Laboratory data

NiP2 (NiP2 type, monoclinic) by measurement -> unit cell a = 6.367 Å
Ne (Fm-3m, fcc, below -243.59 C) by measurement -> unit cell a = 4.462 Å
NaY9(SiO4)6O2 (P63/m, apatite) by measurement -> unit cell c = 6.75 Å
CoPt (Fm-3m, disordered fcc) by measurement -> unit cell a = 3.75 Å
Na2SnSe3 (orthorhombic) by measurement -> unit cell c = 12.51 Å
YbGaCuO4 (R-3m, (1,1)-type) by measurement -> unit cell c = 24.17 Å
TmGaMnO4 (R-3m, (1,1)-type) by measurement -> unit cell a = 3.456 Å, c = 25.69 Å
Nb2O5 (H (alpha)) by measurement -> unit cell a = 21.34 Å, b = 3.816 Å, c = 19.47 Å
Ca(BH4)2 (γ, 300 K) by measurement -> unit cell a = 7.525 Å, b = 13.109 Å, c = 8.403 Å
Ba(UO2)2V2O8(H2O)5 (francevillite) by measurement -> unit cell a = 10.419 Å, b = 8.51 Å, c = 16.763 Å
Li4Ge5O12 (triclinic cell) by measurement -> unit cell a = 5.12 Å, b = 9.143 Å, c = 9.586 Å
Ni0.5(VO)(PO4)(H2O)1.5 by measurement -> unit cell a = 10.344 Å, b = 9.35 Å, c = 9.731 Å
PtSnSe (orthorhombic) by measurement -> unit cell a = 6.274 Å, b = 6.26 Å, c = 6.235 Å
HFeO2 (goethite) by measurement -> unit cell a = 4.64 Å, b = 10 Å, c = 3.03 Å
Mn2TiO4 (Fd-3m, spinel) by measurement -> unit cell a = 8.67 Å
Ti0.98W0.02 (P63/mmc, α′ martensite (hexagonal), metastable, quenched) by measurement -> unit cell a = 2.909 Å, c = 4.693 Å
Sn (powder) by measurement -> unit cell a = 5.802 Å, c = 3.165 Å
YBa2Cu3O7 (orthorhombic, Ortho I) by measurement -> unit cell a = 3.82 Å, b = 3.88 Å, c = 11.68 Å
Rb2Mn2(BeF4)3 (P213, langbeinite type) by measurement -> unit cell a = 10.243 Å
EuCl3 (hexagonal) by measurement -> unit cell a = 7.369 Å, c = 4.133 Å
Hg3S2Cl2 (β, cubic) by measurement -> unit cell a = 17.993 Å
Eu3Fe5O12 (Ia-3d, garnet) by measurement -> unit cell a = 12.498 Å
Li0.96Ni0.4Mn0.4Co0.2O2 (R-3m, R-3m layered, electrode after calendar aging at 25 C) by measurement -> unit cell a = 2.861 Å, c = 14.28 Å
VSe2 (P-3m1, 1T) by measurement -> unit cell a = 3.36 Å, c = 6.09 Å